Experimental results

Researchers measured Fe0.91O (Curie-Weiss fit, 970-1500 K) and found that its Curie-Weiss temperature is -100 K.
Researchers measured CeNi2As2 (LT) and found that its Curie-Weiss temperature is -10 K.
When Eu0.96Fe4Sb12 (filled skutterudite) is measured, the Curie-Weiss temperature is -18 K.
Researchers measured FeCl2 and found that its Curie-Weiss temperature is 20.4 K.
When Yb0.95Fe4Sb12 (filled skutterudite) is measured, the Curie-Weiss temperature is 49 K.
When DyCrO3 (Pnma, Cr sublattice) is measured, the Curie-Weiss temperature is -35 K.
When PrTiO3 (ceramic) is measured, the Curie-Weiss temperature is -65 K.
When UBi2 (P4/nmm, Cu2Sb type) is measured, the Curie-Weiss temperature is -54 K.
Researchers measured GdCuSn (P63/mmc, CaIn2 type) and found that its Curie-Weiss temperature is -32 K.
When TmBa2Cu3O7 (oxygen content 6+delta) is measured, the Curie-Weiss temperature is -16.5 K.
Researchers measured TbAs (Fm-3m, NaCl type) and found that its Curie-Weiss temperature is -4 K.
When UO2 is measured, the Curie-Weiss temperature is -180 K.
Researchers measured ErCo2B2 and found that its Curie-Weiss temperature is 22 K.
When DyRhSi (Pnma, TiNiSi type) is measured, the Curie-Weiss temperature is 11.5 K.
When CuCl2 (155 to 670 K) is measured, the Curie-Weiss temperature is -52 K.